| formula | bond length [Å], experimental |
|---|---|
| UO2(NO3)2(H2O)6 (water 2, H2, for O-H) | 0.93 |
| Sn2(S2O4)2 (shortest of four Sn-X bonds, for Sn-O) | 2.24 |